{"formula": "Ba(Er0.5Pa0.5)O3 (Fm-3m, (NH4)3FeF6 type ordered perovskite)", "source": "lab-measured", "unit cell": "a = 8.72 Å"}
{"formula": "NbN (Fm-3m, NaCl type)", "source": "lab-measured", "unit cell": "a = 4.4 Å"}
{"formula": "BeTe (F-43m, zincblende (B3))", "source": "lab-measured", "unit cell": "a = 5.58 Å"}
{"formula": "RhAs2 (arsenopyrite, 298 K)", "source": "lab-measured", "unit cell": "a = 6.06 Å"}
{"formula": "GdRuSi (P4/nmm, CeFeSi type)", "source": "lab-measured", "unit cell": "a = 4.17 Å, c = 6.59 Å"}
{"formula": "KF (Fm-3m, rock salt)", "source": "lab-measured", "unit cell": "a = 5.35 Å"}
{"formula": "PbCrO4 (tetragonal, high-temperature form stable above 783 C)", "source": "lab-measured", "unit cell": "a = 6.74 Å, c = 13.97 Å"}
{"formula": "RbCoF3 (perovskite)", "source": "lab-measured", "unit cell": "a = 4.12 Å"}
{"formula": "ZnS (P63mc, wurtzite)", "source": "lab-measured", "unit cell": "a = 3.85 Å, c = 6.29 Å"}
{"formula": "TlHg3 (Pm-3m, L1_2)", "source": "lab-measured", "unit cell": "a = 4.66 Å"}
{"formula": "PuAl2 (Fd-3m, Cu2Mg type, Al-rich)", "source": "lab-measured", "unit cell": "a = 7.85 Å"}
{"formula": "LaC2 (C11 type)", "source": "lab-measured", "unit cell": "a = 3.93 Å, c = 6.56 Å"}
{"formula": "HfSe2", "source": "lab-measured", "unit cell": "a = 3.74 Å, c = 6.16 Å"}
{"formula": "Ba7.65Ga14.42Si31.93 (Pm-3n, polycrystal, type-I clathrate, 298 K)", "source": "lab-measured", "unit cell": "a = 10.54 Å"}
{"formula": "Ni60.2P2.3Sn37.5 (P63/mmc, Ni3Sn2 HT, InNi2 type, composition by EDX/WDS, annealed at 850 C)", "source": "lab-measured", "unit cell": "a = 4.08 Å, c = 5.17 Å"}
{"formula": "NiSbS (pyrite type)", "source": "lab-measured", "unit cell": "a = 5.91 Å"}
{"formula": "Mg5(BO3)O(OH)5(H2O)2 (wightmanite)", "source": "lab-measured", "unit cell": "a = 13.46 Å, b = 3.1 Å, c = 18.17 Å"}
{"formula": "InSe (rhombohedral)", "source": "lab-measured", "unit cell": "c = 25.05 Å"}
{"formula": "PuRe2 (P63/mmc, MgZn2 type, in multiphase Pu-Re-C alloy annealed at 1000 C)", "source": "lab-measured", "unit cell": "a = 5.4 Å, c = 8.72 Å"}
{"formula": "Tb (P63/mmc, hcp, 293 K)", "source": "lab-measured", "unit cell": "a = 3.59 Å, c = 5.67 Å"}
{"formula": "CdK2P2O7 (monoclinic)", "source": "lab-measured", "unit cell": "a = 9.71 Å, b = 5.53 Å, c = 12.72 Å"}
{"formula": "Mg3Si2O5(OH)4 (orthochrysotile 2Orcl)", "source": "lab-measured", "unit cell": "b = 9.2 Å"}
{"formula": "Nb2Al (tetragonal)", "source": "lab-measured", "unit cell": "a = 9.95 Å, c = 5.17 Å"}
{"formula": "Sr(Cr0.5W0.5)O3 ((NH4)3FeF6 type)", "source": "lab-measured", "unit cell": "a = 7.82 Å"}